Task: give the experimental result for CsI (4p1/2, for Cs).
Answer: core-level binding energy 171.6 eV

Q: What core-level binding energy has been measured for K3AlF6 (2p, for Al)?
A: 75.6 eV.

Task: give the experimental result for Bi2WO6 (powder, orthorhombic Aurivillius, 4f7/2, C-doped sample calcined at 500 C, for Bi).
Answer: core-level binding energy 158.66 eV

Task: give the experimental result for K3Cr(CN)6 (2p3/2, for Cr).
Answer: core-level binding energy 577 eV

Q: What core-level binding energy has been measured for Na3Au(S2O3)2 (4f7/2, referenced to Au metal 4f7/2 at 84.0 eV, for Au)?
A: 85.1 eV.

Task: give the experimental result for Ga (3s1/2, for Ga).
Answer: core-level binding energy 158 eV

Q: What core-level binding energy has been measured for TaC0.92 (disordered, 4f7/2, for Ta)?
A: 23.43 eV.

Task: give the experimental result for Na2HAsO4 (2p3/2, for As).
Answer: core-level binding energy 1326.8 eV

Task: give the experimental result for NaBF4 (1s, for Na).
Answer: core-level binding energy 1072.5 eV

Q: What core-level binding energy has been measured for Er (4d, same value listed for 3/2 and 5/2, for Er)?
A: 167.6 eV.

Q: What core-level binding energy has been measured for Al2S3 (2p, for Al)?
A: 74.8 eV.

Task: give the experimental result for La0.95Sr0.05MnO3 (powder, rhombohedral perovskite, O 1s, lattice O2- peak, C 1s at 284.8 eV, for O).
Answer: core-level binding energy 529.43 eV

Q: What core-level binding energy has been measured for CaF2 (Fm-3m, fluorite, 1s, charging and energy reference uncertain, for F)?
A: 692.7 eV.

Task: give the experimental result for Sn (4d5/2, for Sn).
Answer: core-level binding energy 23.9 eV

Task: give the experimental result for HgS (4f5/2, ref Fermi level, for Hg).
Answer: core-level binding energy 104.61 eV

Task: give the experimental result for TiO2 (I41/amd, powder, anatase, Ti 2p3/2, C 1s reference at 284.9 eV, for Ti).
Answer: core-level binding energy 458.5 eV

Q: What core-level binding energy has been measured for CdO (1s, for O)?
A: 528.9 eV.

Task: give the experimental result for P (1s, for P).
Answer: core-level binding energy 2143 eV

Task: give the experimental result for AlSb (3d5/2, for Sb).
Answer: core-level binding energy 528.8 eV

Task: give the experimental result for Te (4d, unsplit, for Te).
Answer: core-level binding energy 40 eV

Task: give the experimental result for TiO2 (I41/amd, powder, anatase, O 1s, lattice oxide peak, C 1s reference at 284.9 eV, for O).
Answer: core-level binding energy 530 eV

Task: give the experimental result for Ni (3p1/2, for Ni).
Answer: core-level binding energy 67.4 eV

Q: What core-level binding energy has been measured for CuSO4 (2p, for S)?
A: 169.1 eV.

Task: give the experimental result for Ni (Ni 2p main peak, for Ni).
Answer: core-level binding energy 852.6 eV